| compound | density [g/cm³], measured |
|---|---|
| Hg2Cl2 (specific gravity) | 6.99 |